Values from experiment

Measurements on Sm (heat of atomization at 298 K, 298 K) yield a cohesive energy of 50 kcal/mol.
Measurements on Na (heat of evaporation of the metal to atoms, as used in Born-Haber cycle) yield a cohesive energy of 26 kcal/mol.